Values from experiment

By experiment, one obtains for CdAl2Se4 (I-4, defect chalcopyrite, 298 K) a unit cell of a = 5.73 Å, c = 10.6 Å.

By experiment, one obtains for BaCl2 (Fm-3m, fluorite) a unit cell of a = 7.34 Å.

Measurements on Ni50Mn37.5Sn7.5Co5 (polycrystal, 4O orthorhombic martensite, melt-spun ribbon, main phase, 14M also present, 298 K) yield a unit cell of a = 8.922 Å, b = 5.892 Å, c = 4.281 Å.

By experiment, one obtains for BiFeO3 (film, rhombohedral perovskite, annealed at 500 C; short hexagonal cell, half the usual c) a unit cell of c = 6.931 Å.

By experiment, one obtains for Be4Si2O7(OH)2 (bertrandite) a unit cell of a = 8.67 Å, b = 15.19 Å, c = 4.53 Å.

By experiment, one obtains for Ca2CrO4(IO3)2 (dietzeite) a unit cell of a = 10.18 Å, b = 7.31 Å, c = 14.06 Å.

By experiment, one obtains for In2Mo6Te6 (P63/m) a unit cell of a = 9.342 Å.

Measurements on La0.8Ca0.2Cr0.78Co0.1Mn0.12O3 (powder, orthorhombic perovskite) yield a unit cell of a = 5.474 Å, b = 7.753 Å, c = 5.51 Å.